Reported measurements

As measured, Mn(NH3)Cl2 (298.16 K) is found to have a formation enthalpy of -148.1 kcal/mol.
As measured, Ta2C (298 K) is found to have a formation enthalpy of -48.5 kcal/mol.
KUCl5 (298 K) was studied experimentally, and its formation enthalpy equals -353.3 kcal/mol.
Co3N (298 K) was studied experimentally, and its formation enthalpy equals 2 kcal/mol.
PbS (298 K) was studied experimentally, and its formation enthalpy equals -24 kcal/mol.
Cr2O3 (298 K) was studied experimentally, and its formation enthalpy equals -270 kcal/mol.
SrI2 (298 K) was studied experimentally, and its formation enthalpy equals -135.5 kcal/mol.
CeTl3 (Pm-3m, AuCu3 type, 298 K) was studied experimentally, and its formation enthalpy equals -42.97 kcal/mol.
As measured, KCl (Fm-3m, NaCl type, 298 K) is found to have a formation enthalpy of -104.4 kcal/mol.
NaCl (Fm-3m, NaCl structure, 298 K) was studied experimentally, and its formation enthalpy equals -98.2 kcal/mol.
As measured, IrS2 (298 K) is found to have a formation enthalpy of -34.6 kcal/mol.
As2O4 (298 K) was studied experimentally, and its formation enthalpy equals -189.7 kcal/mol.
ICl (P21/c, α, 298 K) was studied experimentally, and its formation enthalpy equals -8.44 kcal/mol.
As measured, HgPb2 is found to have a formation enthalpy of 0.05 kcal/mol.
SbSeI was studied experimentally, and its formation enthalpy equals -22.3 kcal/mol.
SbCl3 was studied experimentally, and its formation enthalpy equals -91.39 kcal/mol.